Values from experiment

## Cu5FeS4 (bornite, cubic subcell edge, superstructure cell is 2a, quenched from above 350 C)
Measured results
unit cell: a = 5.47 Å

## Rh0.947Mo0.053 (Fm-3m, fcc, annealed at 1800 C)
Measured results
unit cell: a = 3.809 Å